Q: What melting point has been measured for N2O4 (solid, equilibrium mixture with NO2 monomer)?
A: 261.9 K.

Q: What melting point has been measured for Tb (cubic)?
A: 1629 K.

Task: give the experimental result for Li (Im-3m, bcc).
Answer: melting point 454 K

Q: What melting point has been measured for CsSb?
A: 859 K.

Q: What melting point has been measured for Ni (approximate)?
A: 1726 K.

Task: give the experimental result for S (equilibrium sulfur).
Answer: melting point 392 K

Q: What melting point has been measured for CdTl4(P3O9)2 (incongruent)?
A: 749 K.

Task: give the experimental result for Gd2(WO4)3.
Answer: melting point 1503 K